Q: What elastic constant C12 has been measured for Pu (fcc)?
A: 27 GPa.

Q: What elastic constant C12 has been measured for CaWO4 (tetragonal, 293 K)?
A: 55.4 GPa.

Q: What elastic constant C12 has been measured for AlAs (F-43m, zincblende, 298 K)?
A: 57 GPa.

Task: give the experimental result for Mg1.84Fe0.15SiO4 (olivine).
Answer: elastic constant C12 59 GPa

Task: give the experimental result for K (300 K).
Answer: elastic constant C12 3.1 GPa

Task: give the experimental result for Cd (80 K).
Answer: elastic constant C12 40.4 GPa

Q: What elastic constant C12 has been measured for CaF2 (195 K)?
A: 45.16 GPa.

Task: give the experimental result for MgO (Fm-3m, rock-salt).
Answer: elastic constant C12 91 GPa

Q: What elastic constant C12 has been measured for (Fe0.08Ca0.85Mn0.07)3Al2Si3O12 (Ia-3d, garnet)?
A: 98.3 GPa.

Q: What elastic constant C12 has been measured for HfV2 (Laves C15, 200 K)?
A: 102 GPa.

Q: What elastic constant C12 has been measured for Au (cubic, 298 K)?
A: 162 GPa.

Task: give the experimental result for NaCl (cubic, 298 K).
Answer: elastic constant C12 12.88 GPa

Q: What elastic constant C12 has been measured for TiO2 (P42/mnm, rutile, 298 K)?
A: 177.96 GPa.

Q: What elastic constant C12 has been measured for Ti (P63/mmc, hcp, 873 K)?
A: 99.1 GPa.

Task: give the experimental result for SrTiO3 (cubic, adiabatic, 298 K).
Answer: elastic constant C12 103 GPa

Task: give the experimental result for H2O (P63/mmc, ice Ih, adiabatic, 257 K).
Answer: elastic constant C12 7.08 GPa

Task: give the experimental result for (NH4)2BeF4 (230 K).
Answer: elastic constant C12 12.6 GPa

Task: give the experimental result for MgO (adiabatic, 77.35 K).
Answer: elastic constant C12 93.782 GPa

Task: give the experimental result for RbCl (181 K).
Answer: elastic constant C12 5.75 GPa

Q: What elastic constant C12 has been measured for Al2O3 (R-3c, α, 300 K)?
A: 163.97 GPa.

Task: give the experimental result for Ni (magnetic saturation field, 298 K).
Answer: elastic constant C12 152 GPa

Q: What elastic constant C12 has been measured for BaO?
A: 49 GPa.

Task: give the experimental result for Rb (298 K).
Answer: elastic constant C12 2.45 GPa

Q: What elastic constant C12 has been measured for NaCl (cubic, adiabatic, 298 K)?
A: 12.5 GPa.

Q: What elastic constant C12 has been measured for Na (115 K)?
A: 6.7 GPa.

Task: give the experimental result for Li2SO4(H2O) (monoclinic, 298 K).
Answer: elastic constant C12 17.15 GPa

Q: What elastic constant C12 has been measured for NaCl (halite, 800 K)?
A: 10.42 GPa.

Task: give the experimental result for Ba2NaNb5O15 (orthorhombic, constant electric field).
Answer: elastic constant C12 104 GPa

Q: What elastic constant C12 has been measured for Er (hexagonal, 298 K)?
A: 30.5 GPa.

Task: give the experimental result for Mg2Sn (300 K).
Answer: elastic constant C12 20.8 GPa

Q: What elastic constant C12 has been measured for NaCl (300 K)?
A: 13.11 GPa.

Q: What elastic constant C12 has been measured for Zn (hexagonal, adiabatic, 500 K)?
A: 35.1 GPa.